Values from experiment

Experiment gives IrSi (MnP type) a unit cell of a = 6.286 Å, b = 5.569 Å, c = 3.217 Å.

Experiments find that NiSb0.9As0.1 (P63/mmc, B8) has a unit cell of a = 3.92 Å, c = 5.14 Å.

Experiments find that Ag3(NH4)3P6O18(H2O) (R-3) has a unit cell of a = 15.172 Å, c = 13.994 Å.

Experiment gives Cs8Mo30Se32 (R-3) a unit cell of a = 9.616 Å, c = 65.13 Å.

Experiments find that Na2(NH4)2P4O12(H2O)2 (triclinic) has a unit cell of a = 11.547 Å, b = 8.012 Å, c = 8.044 Å.

Experiments find that MnP (MnP type) has a unit cell of a = 5.26 Å, b = 3.17 Å, c = 5.92 Å.

Experiment gives Ca5(PO4)3Cl (P63/m, chlorapatite, 298 K) a unit cell of a = 9.629 Å, c = 6.777 Å.

Experiments find that LiErS2 (R-3m, α-NaFeO2 type) has a unit cell of a = 3.875 Å, c = 18.63 Å.